Measured properties

- KCl (3p, for K): core-level binding energy (experimental) 16 eV
- MgO (2p, referenced to adventitious C 1s at 284.9 eV, for Mg): core-level binding energy (experimental) 50.2 eV
- SiC (F-43m, (001) face, 3C, Si 2p, relative to valence band maximum, not Fermi level, for Si): core-level binding energy (experimental) 99.1 eV
- Sm (5s1/2, for Sm): core-level binding energy (experimental) 33 eV
- Ba0.9Ca0.1Mn0.7Cu0.3O3 (Cu 2p3/2, deconvoluted Cu(II) strong-interaction component, nominal composition, for Cu): core-level binding energy (experimental) 933.3 eV
- AlPO4 (2p3/2, for P): core-level binding energy (experimental) 132.9 eV
- Rb (3s1/2, for Rb): core-level binding energy (experimental) 322 eV
- FeTi (3p3/2, relative to Fermi level, for Fe): core-level binding energy (experimental) 53.1 eV
- Sb (4s, for Sb): core-level binding energy (experimental) 152.7 eV
- ZnO (film, O 1s, fitted O-Zn component, Al and F co-doped film, for O): core-level binding energy (experimental) 529.9 eV
- Al(OH)3 (gibbsite, Al 2p, for Al): core-level binding energy (experimental) 74 eV
- C (monolayer, graphene, C 1s, on Ni(111), top-hcp domains, for C): core-level binding energy (experimental) 285.3 eV